Experimental results

- CaCO3 (R-3c, calcite, in the basal plane, 423 K): thermal conductivity (measured) 2.523 W/(m K)
- La (polycrystal, 173.2 K): thermal conductivity (measured) 12 W/(m K)
- ThO2 (sample density 9.11 g/cm3, 1000 K): thermal conductivity (measured) 3.67 W/(m K)
- In0.914Pb0.086 (approximate, alloy composition given in wt%, 194 K): thermal conductivity (measured) 41 W/(m K)
- La (P63/mmc, α-La type, 298 K): thermal conductivity (measured) 13.4 W/(m K)
- Fe (373 K): thermal conductivity (measured) 67.45 W/(m K)
- Al2O3 (sapphire): thermal conductivity (measured) 45 W/(m K)
- V (600 K): thermal conductivity (measured) 33.3 W/(m K)
- Pt0.44Rh0.56 (300 K): thermal conductivity (measured) 47 W/(m K)
- Cu2GeS3 (polycrystal, 298 K): thermal conductivity (measured) 1.2 W/(m K)
- Y (P63/mmc, hcp, longitudinal rod specimen, 477 K): thermal conductivity (measured) 12.3 W/(m K)
- Li2CO3 (solid phase): thermal conductivity (measured) 1.45 W/(m K)
- Al6Si2O13 (mullite, along a, 298 K): thermal conductivity (measured) 5.4 W/(m K)
- ZrO2 (1500 K): thermal conductivity (measured) 2.4 W/(m K)
- Rb (solid at melting point, 312 K): thermal conductivity (measured) 58.1 W/(m K)
- Ge (293 K): thermal conductivity (measured) 61.6 W/(m K)
- Ni3Al (1073 K): thermal conductivity (measured) 36.1 W/(m K)
- BeO (ceramic, 298 to 573 K): thermal conductivity (measured) 251 W/(m K)
- CaSO4 (anhydrite, mineral cement in sandstone, 373 K): thermal conductivity (measured) 4.9 W/(m K)
- Be (273 K): thermal conductivity (measured) 184 W/(m K)
- Mg (hcp, room temperature or 0-100 C mean): thermal conductivity (measured) 157 W/(m K)
- HfB2 (ceramic, hot-pressed at 2000 C, no additive, 873 K): thermal conductivity (measured) 79 W/(m K)
- Fe (approximate bulk value, 298 K): thermal conductivity (measured) 80 W/(m K)
- U (α): thermal conductivity (measured) 30 W/(m K)
- Ni (99.9% pure, 473 K): thermal conductivity (measured) 73 W/(m K)
- Ru0.5Pd0.5Sb3 (skutterudite, lattice part, approximate): thermal conductivity (measured) 1.4 W/(m K)
- GaN (P63mc, wurtzite, low defect density, natural isotopes, along c): thermal conductivity (measured) 225 W/(m K)
- LiNO3(H2O)3 (solid): thermal conductivity (measured) 1.37 W/(m K)
- BiCuSeO (P4/nmm, ZrCuSiAs type, lattice part, 298 K): thermal conductivity (measured) 0.55 W/(m K)
- TaC (cubic face-centered): thermal conductivity (measured) 22.2 W/(m K)
- C (Fd-3m, diamond, natural diamond, 73 K): thermal conductivity (measured) 5500 W/(m K)
- Al2O3 (ceramic, hot-pressed, 298 K): thermal conductivity (measured) 36 W/(m K)